Experimental results

## MgSiO3 (steatite, 298 to 1273 K)
Experimental results
linear thermal expansion coefficient: 10.77 10⁻⁶/K

## CaCO3 (typical value, along c)
Experimental results
linear thermal expansion coefficient: 25 10⁻⁶/K

## LiSrAlF6 (P-31c, Cr3+-doped laser crystal, along c, 298 K)
Experimental results
linear thermal expansion coefficient: -9 10⁻⁶/K

## FeS2 (Pa-3, pyrite, 313 K)
Experimental results
linear thermal expansion coefficient: 9.1 10⁻⁶/K

## Fe (298 K)
Experimental results
linear thermal expansion coefficient: 11.76 10⁻⁶/K

## Cu (oxygen-free electronic grade, 298 K)
Experimental results
linear thermal expansion coefficient: 17 10⁻⁶/K

## Si3N4 (α, mean coefficient)
Experimental results
linear thermal expansion coefficient: 3 10⁻⁶/K

## SiO2 (quartz, along c, 83 to 289 K)
Experimental results
linear thermal expansion coefficient: 5.21 10⁻⁶/K

## Se (amorphous, 195 to 273 K)
Experimental results
linear thermal expansion coefficient: 42.7 10⁻⁶/K

## GaP (F-43m, sphalerite)
Experimental results
linear thermal expansion coefficient: 4.5 10⁻⁶/K

## Na (table's 0-100 C range extends above melting point)
Experimental results
linear thermal expansion coefficient: 71 10⁻⁶/K

## Be (P63/mmc, hcp (A3), in the basal plane)
Experimental results
linear thermal expansion coefficient: 14 10⁻⁶/K